{"formula": "TiSe2 (P-3m1, along [110])", "source": "lab-measured", "longitudinal speed of sound [m/s]": 4800}
{"formula": "Al23O27N5 (ceramic, γ-AlON, cubic spinel structure)", "source": "lab-measured", "longitudinal speed of sound [m/s]": 10250}
{"formula": "Ni", "source": "lab-measured", "longitudinal speed of sound [m/s]": 5480}
{"formula": "Fe3O4 (Fd-3m, magnetite, average velocity for the mineral)", "source": "lab-measured", "longitudinal speed of sound [m/s]": 7400}
{"formula": "Pb0.97Mn0.03Te", "source": "lab-measured", "longitudinal speed of sound [m/s]": 2792}
{"formula": "Pr (hexagonal)", "source": "lab-measured", "longitudinal speed of sound [m/s]": 2700}
{"formula": "PuO2 (Fm-3m, ceramic, fluorite, corrected to full density, 300 K)", "source": "lab-measured", "longitudinal speed of sound [m/s]": 5572}
{"formula": "Ni (from measured elastic properties)", "source": "lab-measured", "longitudinal speed of sound [m/s]": 5630}
{"formula": "Ag (298 K)", "source": "lab-measured", "longitudinal speed of sound [m/s]": 3650}
{"formula": "SiO2 (quartz, X-cut, thickness extensional mode, along a)", "source": "lab-measured", "longitudinal speed of sound [m/s]": 5700}
{"formula": "Zn4Si2O7(OH)2(H2O) (hemimorphite, near a-c plane; along = direction cosines, along [0.812,-0.009,-0.583], 298 K)", "source": "lab-measured", "longitudinal speed of sound [m/s]": 5654}
{"formula": "LiNa5Mo9O30 (along b)", "source": "lab-measured", "longitudinal speed of sound [m/s]": 5235}
{"formula": "SiC (ceramic, hot-pressed armor-grade)", "source": "lab-measured", "longitudinal speed of sound [m/s]": 12250}
{"formula": "ZrMo2 (Fd-3m, polycrystal, C15 Laves, 0.7% porosity, sample contains 5% Mo)", "source": "lab-measured", "longitudinal speed of sound [m/s]": 5733}
{"formula": "Al (typical value)", "source": "lab-measured", "longitudinal speed of sound [m/s]": 6300}
{"formula": "Al63.5Cu24.5Fe12 (icosahedral quasicrystal)", "source": "lab-measured", "longitudinal speed of sound [m/s]": 7191}
{"formula": "Al2O3 (R-3c, sapphire, average value)", "source": "lab-measured", "longitudinal speed of sound [m/s]": 11000}
{"formula": "LiNbO3 (R3c, 36° Y-cut, longitudinal mode, along 36° rotated Y)", "source": "lab-measured", "longitudinal speed of sound [m/s]": 7300}
{"formula": "Fe (298 K)", "source": "lab-measured", "longitudinal speed of sound [m/s]": 5940}
{"formula": "W (293 K)", "source": "lab-measured", "longitudinal speed of sound [m/s]": 5221}
{"formula": "Na2CoGeO4 (orthorhombic, along [011])", "source": "lab-measured", "longitudinal speed of sound [m/s]": 4480}
{"formula": "TiO2 (P42/mnm, rutile, from elastic constants, along [001])", "source": "lab-measured", "longitudinal speed of sound [m/s]": 10671}
{"formula": "ZnO (Z-cut, along c)", "source": "lab-measured", "longitudinal speed of sound [m/s]": 6330}
{"formula": "Au (polycrystal)", "source": "lab-measured", "longitudinal speed of sound [m/s]": 3210}
{"formula": "Al (293 K)", "source": "lab-measured", "longitudinal speed of sound [m/s]": 6374}
{"formula": "SnTe", "source": "lab-measured", "longitudinal speed of sound [m/s]": 3250}
{"formula": "Zn4Si2O7(OH)2(H2O) (hemimorphite, near b-c plane; along = direction cosines, along [0.024,-0.259,0.966], 298 K)", "source": "lab-measured", "longitudinal speed of sound [m/s]": 5757}
{"formula": "Zn4Si2O7(OH)2(H2O) (hemimorphite, near a-c plane; along = direction cosines, along [-0.997,0.000,0.083], 298 K)", "source": "lab-measured", "longitudinal speed of sound [m/s]": 5011}
{"formula": "SiO2 (quartz, X-cut, along a, 293 K)", "source": "lab-measured", "longitudinal speed of sound [m/s]": 5720}
{"formula": "W", "source": "lab-measured", "longitudinal speed of sound [m/s]": 5174}
{"formula": "Sb (R-3m, α-As type)", "source": "lab-measured", "longitudinal speed of sound [m/s]": 3140}
{"formula": "Ti (mean value)", "source": "lab-measured", "longitudinal speed of sound [m/s]": 6000}